Gd1.141Fe4B4 (298 K) by measurement -> unit cell a = 7.04 Å
Ti16S21 (R-3m, 21R) by measurement -> unit cell a = 3.441 Å, c = 60.48 Å
Nb0.55Ti0.45 (cubic, arc-melted, annealed 600-750 C) by measurement -> unit cell a = 3.28 Å
CuAgSe (eucairite) by measurement -> unit cell a = 4.105 Å, b = 20.35 Å, c = 6.31 Å
Ce4Si2O7Se3 (tetragonal) by measurement -> unit cell a = 12.217 Å, c = 14.566 Å
Pb3O4 (tetragonal) by measurement -> unit cell a = 8.806 Å, c = 6.564 Å
ErMo2Al4 (I4/mmm, YbMo2Al4 type) by measurement -> unit cell a = 6.722 Å, c = 5.317 Å
Pb9.85(VO4)6I1.7 (P63/m, apatite) by measurement -> unit cell a = 10.442 Å, c = 7.467 Å
NpF4 (ZrF4 type) by measurement -> unit cell a = 12.67 Å, b = 10.62 Å, c = 8.31 Å
Bi2MoO6 (koechlinite) by measurement -> unit cell a = 5.482 Å, b = 16.199 Å, c = 5.509 Å
NaHSi2O5(H2O)3 (kanemite, natural) by measurement -> unit cell a = 4.946 Å, b = 20.502 Å, c = 7.275 Å
Sb2Se3 (powder, orthorhombic) by measurement -> unit cell b = 11.751 Å, c = 3.972 Å